Reported measurements

SiC (β (cubic)) was studied experimentally, and its unit cell equals a = 4.36 Å.
As measured, Mg(NO3)2 (cubic) is found to have a unit cell of a = 7.48 Å.
NaN2H3BH3 (298 K) was studied experimentally, and its unit cell equals a = 4.97 Å, b = 7.96 Å, c = 9.29 Å.
As measured, Eu2PdSi3 (powder, hexagonal AlB2-like cell; superstructure doubles a and b only) is found to have a unit cell of c = 4.36 Å.
As measured, KBF4 (orthorhombic, phase stable below 283 C) is found to have a unit cell of a = 7.03 Å, b = 8.67 Å, c = 5.5 Å.
As measured, K0.92V10.16O17.08 (hollandite type, monoclinic I2/m, c unique) is found to have a unit cell of a = 10.98 Å, b = 9.38 Å, c = 2.9 Å.
As measured, Ga3Lu5 (P63/mcm, Mn5Si3 type) is found to have a unit cell of a = 8.38 Å.
As measured, MgAl7O11.5 (spinel) is found to have a unit cell of a = 7.98 Å.
As measured, Cu0.9Ag0.5Pb0.6Bi2.5S5 (cupropavonite) is found to have a unit cell of a = 13.45 Å, b = 4.02 Å, c = 33.06 Å.
CdThF6 (LaF3 type) was studied experimentally, and its unit cell equals a = 6.96 Å, c = 7.11 Å.
DyMn2 (P63/mmc, C14) was studied experimentally, and its unit cell equals a = 5.36 Å, c = 8.73 Å.
As measured, Cu2CdSnS4 (tetragonal) is found to have a unit cell of c = 10.86 Å.